Reported measurements

In the laboratory, MgSO4(H2O)4 (starkeyite) shows a unit cell of a = 7.9 Å, b = 13.59 Å, c = 5.92 Å.